formula, source, heat capacity [J/(mol K)]
Sn (α), measured, 24.9
"GaAs (F-43m, zincblende, 298 K)", measured, 47.2
Au (293 K), measured, 25.2
"Be (polycrystal, grade O-30H)", measured, 16.4
"SiO2 (amorphous, fused silica)", measured, 40.2
NaI (298 K), measured, 52.09
CoSO4(H2O)7 (298 K), measured, 390
PbCl2 (298.15 K), measured, 76.9